| Crystal | Band gap (eV) |
|---|---|
| Tl4SnSe4 | 1.5 |
| Hg5Tl7 | 0 |